Experimental results

Researchers measured In0.11WO3 (hexagonal tungsten bronze, onset, approximate) and found that its superconducting temperature is 2.8 K.